- Mg7Si8O22(OH)2 (anthophyllite): density (experimental) 2.954 g/cm³
- SnO (P4/nmm, PbO type): density (experimental) 6.45 g/cm³
- TiOCl2 (298 K): density (experimental) 2.45 g/cm³
- Ag3SbS3 (pyrargyrite, pure mineral): density (experimental) 5.85 g/cm³
- BN (P63mc, polycrystal, wurtzite): density (experimental) 3.49 g/cm³
- Y3Ga5O12 (garnet, 298 K): density (experimental) 5.79 g/cm³
- NbCoSb (F-43m, polycrystal, half-Heusler, from lattice constant, hot pressed at 1000 C): density (experimental) 8.853 g/cm³
- CeC2 (I4/mmm, CaC2 type): density (experimental) 5.586 g/cm³
- ScC (hexagonal): density (experimental) 3.577 g/cm³
- W2N: density (experimental) 17.893 g/cm³
- AmCl3: density (experimental) 5.78 g/cm³
- Pb2(CO3)Cl2 (phosgenite): density (experimental) 6.13 g/cm³
- FeSiO3 (clinoferrosilite, 298 K): density (experimental) 4.068 g/cm³
- Ca12Al14O33 (cubic, anhydrous): density (experimental) 2.68 g/cm³
- V2C (P-3m1, Mo2C type): density (experimental) 5.75 g/cm³
- Ag (isotropic): density (experimental) 10.4 g/cm³
- Lu2Si2O7 (Ce-doped): density (experimental) 6.2 g/cm³
- Ba3BP3O12 (Ibca, orthorhombic): density (experimental) 4.208 g/cm³
- MnN3OH (R-3m, C19 (CdCl2 type), directly measured density, not X-ray): density (experimental) 2.6 g/cm³
- Cs2CdSn3Se8 (orthorhombic): density (experimental) 4.845 g/cm³
- MnFe2O4 (Fd-3m, jacobsite (spinel)): density (experimental) 5.1 g/cm³
- CaMgSi2O6 (diopside): density (experimental) 3.29 g/cm³
- BaCdSb2 (I4/mmm, SrZnBi2 type, X-ray density): density (experimental) 6.56 g/cm³
- ZrV2O7 (Pa-3, ceramic, cubic, 423 K): density (experimental) 2.9789 g/cm³
- Tl(NH4)CdMn(SO4)3 (P213, powder, langbeinite): density (experimental) 4.143 g/cm³
- CaAl2Si2O8(H2O)4 (gismondine): density (experimental) 2.28 g/cm³
- Cu0.706Zn0.294 (polycrystal, α): density (experimental) 8.53 g/cm³
- CsIO4 (probably form II): density (experimental) 4.25 g/cm³
- NH4I (cubic, 294 K): density (experimental) 2.51 g/cm³
- K4P2O7(H2O)3 (listed as specific gravity): density (experimental) 2.33 g/cm³
- Pb2Zn(OH)4SO4(H2O) (cherokeeite): density (experimental) 5.011 g/cm³
- CaLaTh(AsO4)3 (powder, monazite type, from X-ray cell): density (experimental) 5.83 g/cm³